{"formula": "GaP (chemically prepared surface, with Pt, 298 K)", "source": "measured", "Schottky barrier for electrons [eV]": 1.5}
{"formula": "SiC (P63mc, 4H, n-type epilayer, approximate, with Ti)", "source": "measured", "Schottky barrier for electrons [eV]": 1.2}
{"formula": "Si (silicide grown in ultra-high vacuum, with ErSi1.7)", "source": "measured", "Schottky barrier for electrons [eV]": 0.28}
{"formula": "Si (n-type Si, polycrystalline metal, with Cr)", "source": "measured", "Schottky barrier for electrons [eV]": 0.62}